Measured properties

Experiment gives Cr (Im-3m, α, bcc) a linear thermal expansion coefficient of 6.2 10⁻⁶/K. Experiments find that Pt (crucible material) has a linear thermal expansion coefficient of 9.6 10⁻⁶/K. Experiments find that KH2PO4 (I-42d, along c) has a linear thermal expansion coefficient of 39 10⁻⁶/K. Experiments find that Y2O3 (cubic) has a linear thermal expansion coefficient of 6.6 10⁻⁶/K. Experiments find that Cr2O3 (rhombohedral) has a linear thermal expansion coefficient of 6.7 10⁻⁶/K. Experiment gives ZrSiO4 (ceramic, zircon, 298 to 573 K) a linear thermal expansion coefficient of 4.3 10⁻⁶/K. Experiment gives Y2O3 (ceramic, 223 to 298 K) a linear thermal expansion coefficient of 6.9 10⁻⁶/K. Experiment gives NiAl (Pm-3m, B2) a linear thermal expansion coefficient of 14 10⁻⁶/K.